Energy gap
- RhAsSb: 0.4 eV
- AsI3: 2.08 eV